Reported measurements

composition & method & refractive index \\
\hline
SrSO4 (at 589 nm, greatest principal value) & experiment & 1.6303 \\